Table 7. Band gap of some solids
Material	Eg (eV)
Li4MgGe2S7	4.12
Li2Ga2GeS6	3.51
CuGe2P3	0.9
Pb2Ge(SeO3)4	4.1